ZrAl
Bandgap: 0 eV

GdAG (Gd₃Al₅O₁₂)
Bandgap: 5.87 eV